By experiment, one obtains for HfN (Fm-3m, rock salt) a Vickers or Knoop hardness of 16.08 GPa.
Measurements on CaO yield a Vickers or Knoop hardness of 5.49 GPa.
By experiment, one obtains for VN (Fm-3m, rock salt) a Vickers or Knoop hardness of 14.91 GPa.
By experiment, one obtains for ThC (Fm-3m, rock salt) a Vickers or Knoop hardness of 9.807 GPa.
By experiment, one obtains for VC (Fm-3m, rock salt) a Vickers or Knoop hardness of 20.5 GPa.
Measurements on U3Si2 (P4/mbm, β, D5a) yield a Vickers or Knoop hardness of 7.81 GPa.